Laboratory data

| composition | unit cell, measured |
|---|---|
| YbO(OH) (monoclinic) | a = 5.88 Å, b = 3.58 Å, c = 4.25 Å |